Experiments find that NaCl (isotropic average from single-crystal constants, 750 K) has a transverse speed of sound of 2.3 km/s. Experiment gives InP (F-43m, zincblende, TA2 mode, c44; derived from measured stiffnesses and density, along [110], 300 K) a transverse speed of sound of 3 km/s. Experiment gives CaSO4 (Cmcm, anhydrite) a transverse speed of sound of 3.4 km/s. Experiments find that Th (cubic, along [111], 298 K) has a transverse speed of sound of 1.4 km/s. Experiments find that CsCl (Pm-3m, polycrystal, CsCl structure, derived from elastic constants and density, VRH average) has a transverse speed of sound of 1.6 km/s. Experiments find that MgF2 (polarized along [1-10], along [110]) has a transverse speed of sound of 2.8 km/s. Experiments find that Mg2SiO4 (forsterite, displacement along [001], along [110]) has a transverse speed of sound of 4.8 km/s. Experiments find that ZnGeAs2 (chalcopyrite) has a transverse speed of sound of 2.7 km/s. Experiments find that MnF2 (polarised along [1-10], along [110], 4.2 K) has a transverse speed of sound of 1.7 km/s. Experiment gives NaBi(MoO4)2 (I41/a, scheelite type, polarised in basal plane, along [110]) a transverse speed of sound of 2.1 km/s. Experiments find that Sm3Ga5O12 (Ia-3d, garnet, cubic, Hill average of single-crystal constants, 293 K) has a transverse speed of sound of 3.5 km/s. Experiments find that Mn1.62Fe1.38Al2Si3O12 (Ia-3d, garnet, polarised in (001) plane, along [001]) has a transverse speed of sound of 4.7 km/s.